Reported measurements

In the laboratory, Pt (40 K) shows a thermal conductivity of 137 W/(m K).
In the laboratory, Pb (99.9% chemical lead, 378 K) shows a thermal conductivity of 34 W/(m K).
According to lab measurements, Cu0.903Zn0.097 has a thermal conductivity of 167 W/(m K).
According to lab measurements, YAlO3 (along b, 298 K) has a thermal conductivity of 10 W/(m K).
In the laboratory, Au (273 K) shows a thermal conductivity of 311 W/(m K).
In the laboratory, Al2O3 (ceramic, α, 973 K) shows a thermal conductivity of 8 W/(m K).
According to lab measurements, Cu4.0Mo6S8 (R-3, Chevrel phase, lattice part, 950 K) has a thermal conductivity of 0.9 W/(m K).
In the laboratory, Mg2Si (lattice part, approximate value, 298 K) shows a thermal conductivity of 9 W/(m K).
In the laboratory, CaO (0% porosity, 873 K) shows a thermal conductivity of 8.4 W/(m K).
In the laboratory, K1.52Sn2.96Bi7.52Se15 (polycrystal, approximate value, ingot) shows a thermal conductivity of 1.5 W/(m K).
In the laboratory, Yb (Fm-3m, fcc, 298 K) shows a thermal conductivity of 38 W/(m K).
According to lab measurements, Bi0.92Sb0.08 (lattice part, electronic part separated using magnetic field, along c, 80 K) has a thermal conductivity of 1.7 W/(m K).